Measured properties

Experiments find that K2Bi8Se13 (polycrystal, β, total, undoped, 298 K) has a thermal conductivity of 1.28 W/(m K). Experiments find that Zr0.2Ce0.2Hf0.2Ti0.2Sn0.2O2 (Fm-3m, ceramic, fluorite, 298 K) has a thermal conductivity of 1.28 W/(m K). Experiments find that Al2O3 (ceramic, 99.9% pure, 298 K) has a thermal conductivity of 39 W/(m K). Experiments find that B4C (trigonal) has a thermal conductivity of 29 W/(m K).